## NbN (fcc metal lattice, microhardness)
Measured results
Vickers hardness: 1400 kgf/mm²

## Ti (commercial purity, HV 30)
Measured results
Vickers hardness: 150 kgf/mm²

## Si3N4 (ceramic, hot-pressed sintered body)
Measured results
Vickers hardness: 1800 kgf/mm²

## CoCrFeMnNi (polycrystal, fcc, as-printed by selective laser melting, 320 W, 700 mm/s)
Measured results
Vickers hardness: 286.16 kgf/mm²

## Ni (298 K)
Measured results
Vickers hardness: 130 kgf/mm²

## U (polycrystal, α, fine-grained, 300 K)
Measured results
Vickers hardness: 250 kgf/mm²

## Al2O3
Measured results
Vickers hardness: 1910 kgf/mm²

## ZrN (approximate, bulk or coating)
Measured results
Vickers hardness: 1150 kgf/mm²

## Co75Si15B10 (amorphous, metallic glass)
Measured results
Vickers hardness: 910 kgf/mm²

## CdS (P63mc, greenockite, wurtzite type, 25 g load, natural mineral)
Measured results
Vickers hardness: 98 kgf/mm²

## Zr (polycrystal, high-voltage e-beam melted ingot; 695 ppm O, 7.7 ppm H)
Measured results
Vickers hardness: 154 kgf/mm²

## Cr2O3
Measured results
Vickers hardness: 2000 kgf/mm²

## Cu5Se4 (athabascaite, 15 g load, natural mineral)
Measured results
Vickers hardness: 78 kgf/mm²

## CrN
Measured results
Vickers hardness: 1080 kgf/mm²

## Ta (polycrystal, microcrystalline, hot-pressed powder)
Measured results
Vickers hardness: 447 kgf/mm²

## Rh (Fm-3m, fcc, annealed)
Measured results
Vickers hardness: 120 kgf/mm²

## Pt (polycrystal, annealed at 800 C, commercial purity about 99.99%)
Measured results
Vickers hardness: 40 kgf/mm²

## As4S (duranusite, 25 g load)
Measured results
Vickers hardness: 58 kgf/mm²

## TiN (film, HV0.01, mean value, tool coating)
Measured results
Vickers hardness: 2300 kgf/mm²

## Ru (polycrystal, annealed, commercial purity)
Measured results
Vickers hardness: 350 kgf/mm²

## SiC (polycrystal, dense ultra-high-purity CVD material)
Measured results
Vickers hardness: 3500 kgf/mm²

## Ag (film, electrodeposited, annealed at 550 C)
Measured results
Vickers hardness: 40 kgf/mm²

## Pt (film, molten-salt electroplated, as deposited)
Measured results
Vickers hardness: 70 kgf/mm²

## Pt
Measured results
Vickers hardness: 48 kgf/mm²